{"formula": "Ca1.72Pb0.28Mn0.77Pb0.23O4 (I41/acd, tetragonal K2NiF4-type superstructure)", "source": "measured", "unit cell": "a = 5.189 Å, c = 24.156 Å"}
{"formula": "Ti3Ir (Pm-3n, A15)", "source": "measured", "unit cell": "a = 5.008 Å"}
{"formula": "La1.85Sr0.15CuO4 (I4/mmm, oxygen content 4-δ)", "source": "measured", "unit cell": "a = 3.779 Å"}
{"formula": "Ga0.85In0.15As (300 K)", "source": "measured", "unit cell": "a = 5.71 Å"}
{"formula": "Sc5Rh4Si10 (P4/mbm, Sc5Co4Si10 type)", "source": "measured", "unit cell": "a = 12.33 Å"}
{"formula": "LaAlO3 (cubic)", "source": "measured", "unit cell": "a = 3.807 Å"}
{"formula": "Cu3TiO4 (P63/mmc, β, hexagonal)", "source": "measured", "unit cell": "a = 3.04 Å, c = 11.459 Å"}
{"formula": "Nb3Al (Pm-3n, A15, filaments in reacted powder-metallurgy wire, probably off-stoichiometric or oxygen-containing)", "source": "measured", "unit cell": "a = 5.198 Å"}